{"formula": "Sn (Fd-3m, α, diamond, approximate value, 300 K)", "source": "experimental", "electron mobility [m²/(V s)]": 0.25}
{"formula": "Pb0.905Ge0.07Cr0.025Te (3.1e+18 carriers per cm³, n-type, Cr-doped, Hall, 4.2 K)", "source": "experimental", "electron mobility [m²/(V s)]": 0.49}
{"formula": "(Cd0.7Zn0.3)3As2 (1.8e+18 carriers per cm³, Hall, 4.2 K)", "source": "experimental", "electron mobility [m²/(V s)]": 4.5}
{"formula": "CdSe (P63mc, ZnO type, approximate value, 300 K)", "source": "experimental", "electron mobility [m²/(V s)]": 0.065}